compound & method & defect level below the conduction band [eV] \\
\hline
SiC (F-43m, 3C, donor level, K3 centre, for C vacancy) & experiment & 0.73 \\
GaAs (deep electron trap, for EL2 defect (As antisite related)) & experiment & 0.76 \\